| composition | resistivity [μΩ cm], lab-measured |
|---|---|
| Pu (C2/m, β, body-centered monoclinic, high-temperature phase) | 110.5 |
| Ti | 47.6 |
| Gd (residual resistivity subtracted, 273 K) | 140 |
| Cr (electroformed, vacuum annealed at 1000 C) | 13 |
| Au (given as electrical conductivity, 298 K) | 2.33 |
| Mo4O11 (η, monoclinic, along a*, 300 K) | 44000 |
| NbN0.90 (porous sample, corrected for porosity, 77 K) | 78.3 |
| C (film, graphite, conductivity; from 50 um polyimide film heat-treated at 3000 C, less well graphitised, in the basal plane) | 64.516 |
| Mo (Im-3m, bcc, 293 K) | 5 |
| TaC0.82 (298 K) | 135 |
| Au (given as conductivity) | 2.17 |
| Cu0.53Ni0.47 (293 K) | 49 |
| Fe0.746Co0.240Cr0.014 (polycrystal, textured sheet, nominal composition, percentages taken as weight) | 28.8 |
| Mg (hexagonal, in the basal plane, 298 K) | 4.5 |
| Ho (polycrystal, 1273 K) | 195 |
| Cu (RRR 100, zero field, 293 K) | 1.703 |